Cu0.56Zn0.44 (β brass, for Cu, 913 to 1143 K) | measured | diffusion prefactor D0 0.038 cm²/s
Si (polycrystal, substitutional dopant, for In) | measured | diffusion prefactor D0 15.7 cm²/s
Si (neutral-vacancy term, intrinsic, for As) | measured | diffusion prefactor D0 0.066 cm²/s
Ag (for Ge, 943 to 1123 K) | measured | diffusion prefactor D0 0.084 cm²/s
Ti (polycrystal, β, first of two listed Arrhenius terms, for Sn, 1223 to 1873 K) | measured | diffusion prefactor D0 0.00038 cm²/s
ZrN (Fm-3m, polycrystal, rock-salt, chemical diffusion, for N, 1623 to 1973 K) | measured | diffusion prefactor D0 0.06 cm²/s
Pb (polycrystal, for Pb, 473 to 573 K) | measured | diffusion prefactor D0 0.46 cm²/s
Ar (solid, for Ar, 72 to 83 K) | measured | diffusion prefactor D0 4 cm²/s
Cd0.74Mn0.26Te (Te2-saturated vapour, for Mn, 723 to 1073 K) | measured | diffusion prefactor D0 2.89 cm²/s
Ag (impurity diffusion, for Au) | measured | diffusion prefactor D0 0.26 cm²/s
Ni (for Cr, 1400 to 1600 K) | measured | diffusion prefactor D0 1.1 cm²/s
Ni (for In, 777 to 1513 K) | measured | diffusion prefactor D0 1.1 cm²/s